Measured properties

As measured, SiO (amorphous, film, at 700 nm, boat evaporated) is found to have a refractive index of 2.
As measured, Fe2SiO4 (at 589 nm, fayalite, middle principal value) is found to have a refractive index of 1.864.
SiO2 (at 589 nm, γ-tridymite (low-temperature, orthorhombic), least principal value) was studied experimentally, and its refractive index equals 1.469.
Sc2O3 (film, approximate, at midpoint of transparency range) was studied experimentally, and its refractive index equals 1.86.
NaH2PO4(H2O)2 (at 589 nm, single value listed) was studied experimentally, and its refractive index equals 1.4629.
MgCO3 (R-3c, at 589 nm, magnesite, along c, 298 K) was studied experimentally, and its refractive index equals 1.509.
K2CO3(H2O)2 (at 589 nm, monoclinic, least principal value) was studied experimentally, and its refractive index equals 1.38.
As measured, LiYF4 (I41/a, at 1000 nm, along c) is found to have a refractive index of 1.47.
Pb8Al4Si8O20(SO4)2(CO3)4(OH)8 (at 589 nm, kegelite, in plane of plates) was studied experimentally, and its refractive index equals 1.81.
As measured, Mn2P2O7 (C2/m, at 589 nm, middle principal value) is found to have a refractive index of 1.704.
Ca2BeSi2O7 (at 589 nm, gugiaite, single value) was studied experimentally, and its refractive index equals 1.664.
As measured, BaAl2Si3O10(H2O)4 (P-421m, at 589 nm, edingtonite, tetragonal, natural mineral, Old Kilpatrick, minor Ca, Na, K, greatest principal value) is found to have a refractive index of 1.55.
SrTe (Fm-3m, at 589 nm, rock-salt) was studied experimentally, and its refractive index equals 2.408.
As measured, Pt(NH3)2(NO2)2(OH)2 (isomer with NH3 trans to NO2, middle principal value) is found to have a refractive index of 1.785.
As measured, MgF2 (at 589 nm, greatest principal value) is found to have a refractive index of 1.389.
TeO2 (P41212, at 589.3 nm, paratellurite, along c) was studied experimentally, and its refractive index equals 2.4295.
As measured, K2FeCl4(H2O)2 (at 589 nm, douglasite, along c) is found to have a refractive index of 1.5.
As measured, MgO (periclase, visible light) is found to have a refractive index of 1.74.
Na2Si2O5 (at 589 nm, least principal value) was studied experimentally, and its refractive index equals 1.497.
K2FeCl5(H2O) (Pnma, at 589 nm, erythrosiderite, least principal value) was studied experimentally, and its refractive index equals 1.715.
PbTiO3 (tetragonal, along c, 293 K) was studied experimentally, and its refractive index equals 2.569.
Ca3Al2Si3O12 (at 589 nm, grossular garnet, natural green tsavolite) was studied experimentally, and its refractive index equals 1.74.
As measured, Ca5(PO4)3Cl (at 589 nm, apatite, mean of alpha, beta and gamma) is found to have a refractive index of 1.67.
As measured, KHSO4 (at 589 nm, mercallite) is found to have a refractive index of 1.5.
As measured, LiH2PO3 (at 579 nm, greatest principal value) is found to have a refractive index of 1.556.
As measured, Cu (at 231 nm) is found to have a refractive index of 1.39.
Mg2.92Mn1.75Zn2.33(SO4)(OH)12(H2O)4 (at 589 nm, δ-mooreite, middle principal value) was studied experimentally, and its refractive index equals 1.584.
As measured, ZrSiO4 (at 589 nm, zircon, greatest principal value) is found to have a refractive index of 1.98.
GaAs was studied experimentally, and its refractive index equals 3.42.
Na2Ca2Si9Al6O30(H2O)8 (at 589 nm, mesolite, middle principal value, 298 K) was studied experimentally, and its refractive index equals 1.5074.
As measured, Si3N4 (amorphous, film, at 633 nm) is found to have a refractive index of 2.039.
As measured, NaOCN (at 589 nm, lower of two principal indices) is found to have a refractive index of 1.389.